{"formula": "ZrSi2", "source": "experimental", "density [g/cm³]": 4.71}
{"formula": "Na3.12Eu2.88AlP4 (hexagonal, 200 K)", "source": "experimental", "density [g/cm³]": 4}
{"formula": "Cs2CoCl4 (Pnma, K2SO4 type)", "source": "experimental", "density [g/cm³]": 3.34}
{"formula": "Fe (initial density of shock-test samples)", "source": "experimental", "density [g/cm³]": 7.84}
{"formula": "Pb2Mn2Si2O9 (C2221, kentrolite, calculated from X-ray cell)", "source": "experimental", "density [g/cm³]": 6.237}
{"formula": "Y2SiO5 (Ce-activated, monoclinic)", "source": "experimental", "density [g/cm³]": 4.5}
{"formula": "Ni (α, 293 K)", "source": "experimental", "density [g/cm³]": 8.9}
{"formula": "Ti50Be40Zr10 (amorphous, metallic glass)", "source": "experimental", "density [g/cm³]": 4.1}